| formula | unit cell, measured |
|---|---|
| BaSe (Fm-3m, NaCl type, 298 K) | a = 6.593 Å |
| Pt3Si (I4/mcm, U3Si type) | a = 5.46 Å, c = 7.86 Å |
| Co0.07Fe2.93O4 (annealed at 1620 K in low-pressure O2, vacancy concentration 8e18 cm-3) | a = 8.394 Å |
| Al2O3 (γ) | a = 7.926 Å |
| Cu (cubic) | a = 3.61 Å |
| Br (Cl type, solid, below melting point) | a = 6.68 Å, b = 4.49 Å, c = 8.74 Å |
| Co19Zr5P12 (P-62m) | a = 11.885 Å, c = 3.596 Å |
| Pd3Pb (Pm-3m, synthetic) | a = 4.02 Å |
| Cu1.8Mo6S8 (triclinic, 5 K) | a = 6.45 Å, b = 6.533 Å, c = 6.521 Å |
| Cs0.5V2F6 (hexagonal tungsten bronze type) | a = 7.45 Å, c = 7.61 Å |
| ZrSe2 (P-3m1, C6, Zr-rich Zr1+xSe2, 298 K) | a = 3.76 Å, c = 6.15 Å |
| TiC (face-centred cubic) | a = 4.33 Å |